As measured, CsMnF4(H2O)2 (canted moments) is found to have a Néel temperature of 1.5 K. As measured, V2O3 is found to have a Néel temperature of 168 K. TmAu2 was studied experimentally, and its Néel temperature equals 3.2 K. As measured, MnAu2 (helical order below) is found to have a Néel temperature of 363 K. Er (listed as magnetic ordering temperature) was studied experimentally, and its Néel temperature equals 88 K. Mn3Zn0.3Co0.7N (Pm-3m, polycrystal, antiperovskite, canted antiferromagnet) was studied experimentally, and its Néel temperature equals 260 K. As measured, NaV2O4 (Pnma, polycrystal, CaFe2O4 type) is found to have a Néel temperature of 145 K. As measured, MnWO4 is found to have a Néel temperature of 14 K. As measured, U(Pt0.95Pd0.05)3 (hexagonal) is found to have a Néel temperature of 5.9 K. As measured, PrH2 (Fm-3m, fluorite type) is found to have a Néel temperature of 3.4 K. As measured, NdTe is found to have a Néel temperature of 10 K. As measured, USb2 (P4/nmm, Cu2Sb type, susceptibility maximum) is found to have a Néel temperature of 206 K.